Laboratory data

## Y2Co14B (P42/mnm, tetragonal, 298 K)
Experimental results
unit cell: c = 11.744 Å

## CaSi2 (hR6)
Experimental results
unit cell: c = 30.47 Å

## Cs2CoCl4 (axes set with c longest)
Experimental results
unit cell: a = 9.72 Å, b = 7.38 Å, c = 12.94 Å

## CdThO3 (perovskite, pseudocubic cell)
Experimental results
unit cell: a = 8.74 Å

## CaAl2Si2O8 (anorthite, 298 K)
Experimental results
unit cell: a = 8.177 Å, b = 12.877 Å, c = 14.169 Å

## CeNi2Ge2 (I4/mmm, CeGa2Al2 (BaAl4) type)
Experimental results
unit cell: a = 4.15 Å, c = 9.84 Å

## FeAs (B14)
Experimental results
unit cell: b = 6.03 Å, c = 5.44 Å

## Ca2Al2Si3O10(OH)2 (prehnite)
Experimental results
unit cell: a = 4.61 Å, b = 5.47 Å, c = 18.48 Å

## K0.8Mg0.7Fe1.4Al0.4Si3.6O10(OH)2 (celadonite)
Experimental results
unit cell: a = 5.2 Å, b = 9 Å, c = 10.25 Å

## CuInS2 (I-42d, film, chalcopyrite, electrodeposited, annealed, In2O3 also present)
Experimental results
unit cell: a = 5.526 Å, c = 11.11 Å

## Sr (293 K)
Experimental results
unit cell: a = 6.087 Å

## Fe
Experimental results
unit cell: a = 2.864 Å